Values from experiment

formula	melting point (lab-measured) [°C]
Yb	816
TlCrF4 (incongruent)	871
PtPb (incongruent)	795
LiBr (cubic)	550